Values from experiment

[experimental] MnSnF6(H2O)6 (R-3, hexagonal axes): unit cell = a = 9.83 Å, c = 10.15 Å
[experimental] GdPdP (P63/mmc, Ni2In type): unit cell = a = 4.179 Å, c = 7.507 Å
[experimental] Cs2TlVF6 (Fm-3m, powder, elpasolite): unit cell = a = 9.234 Å
[experimental] NdB66 (Fm-3c, YB66 type, metal-rich sample): unit cell = a = 23.508 Å
[experimental] LiFeBO3 (monoclinic): unit cell = a = 5.16 Å, b = 8.92 Å, c = 10.19 Å
[experimental] Cr2Al (298 K): unit cell = a = 3.004 Å, c = 8.646 Å
[experimental] Ba7.96Ga15.85Ge0.05Sn30.14 (I-43m, type-VIII clathrate, n-type, Sn flux, 300 K): unit cell = a = 11.598 Å
[experimental] Sn20Zn4P20.8I8 (Pm-3n, clathrate type-I): unit cell = a = 10.881 Å
[experimental] Ho2Si2O7 (orthorhombic): unit cell = a = 13.7 Å, b = 4.98 Å, c = 8.23 Å
[experimental] Lu2PbS4 (orthorhombic, short axis b): unit cell = a = 11.919 Å, b = 3.889 Å, c = 14.103 Å
[experimental] CuS: unit cell = a = 3.79 Å
[experimental] YRh3 (P63/mmc, CeNi3 type): unit cell = a = 5.222 Å
[experimental] ICl (α): unit cell = a = 12.6 Å, b = 4.38 Å, c = 11.9 Å
[experimental] Na2RbC60 (fcc above 313 K): unit cell = a = 14.028 Å
[experimental] AlH2P3O10 (form II, P21/n setting): unit cell = a = 7.234 Å, b = 8.522 Å, c = 11.618 Å
[experimental] CsNO3 (low-temperature rhombohedral, below 161 C, hexagonal cell): unit cell = c = 7.68 Å
[experimental] Mg(AlH4)2 (P-3m1, trigonal): unit cell = a = 5.195 Å, c = 5.854 Å
[experimental] K2Pt(SCN)6: unit cell = a = 6.74 Å, c = 10.28 Å
[experimental] K3B6O10Cl (R3m): unit cell = a = 10.062 Å, c = 8.836 Å
[experimental] Fe3.5B (tetragonal): unit cell = a = 8.62 Å, c = 4.28 Å
[experimental] Bi3Zn2TaO9 (pyrochlore, slightly distorted from cubic): unit cell = a = 10.93 Å
[experimental] Pb3TeO4I2 (powder, tetragonal): unit cell = a = 4.092 Å, c = 13.698 Å
[experimental] (NH4)2SiF6 (Fm-3m, K2PtCl6 type): unit cell = a = 8.34 Å
[experimental] (Sn3Se3)(Cr1.9Sn0.04Se4): unit cell = a = 12.765 Å, b = 3.835 Å, c = 11.785 Å
[experimental] Fe1.8Ge (P63/mmc, B8): unit cell = a = 4.03 Å, c = 5.02 Å
[experimental] NiCl2 (R-3m, C19 type): unit cell = c = 17.35 Å
[experimental] ZnTe (F-43m, zincblende, 300 K): unit cell = a = 6.09 Å
[experimental] CsBO2: unit cell = a = 13.68 Å
[experimental] SnSb (cubic): unit cell = a = 6.142 Å
[experimental] PrP (Fm-3m, B1): unit cell = a = 5.903 Å
[experimental] CdO (cubic): unit cell = a = 4.698 Å
[experimental] AlSb (F-43m, zinc blende): unit cell = a = 6.1 Å